Experimental results

formula	elastic constant C11 (measured) [GPa]
Pr (300 K)	49
Al2O3 (α (sapphire))	496
LiCl (Fm-3m, NaCl type, 299 K)	49
K (adiabatic, 298 K)	3.7
MgO(Al2O3)3.5 (spinel, 293 K)	300
Ba(NO2)2(H2O) (hexagonal)	54
Al2O3 (trigonal (rhombohedral))	497
YNi2B2C (77 K)	279
CoO (298 K)	260
CdF2 (cubic)	184
K (cubic, 295 K)	3.7
BP (293 K)	315
NaCl (Fm-3m, NaCl structure, adiabatic, 298 K)	49
InP	101
Re (298 K)	612
Ni3Al (cubic)	224
Na3KAl4Si4O16 (nepheline, 298 K)	79
FeS2 (Pa-3, pyrite, 298 K)	402
Be3Al2Si6O18 (P6/mcc, beryl, 298 K)	308
Na2SO4 (orthorhombic)	80
KGa(SO4)2(H2O)12 (alum)	24
KCl (700 K)	28
KTaO3 (cubic, 298 K)	431
LiTaO3 (293 K)	238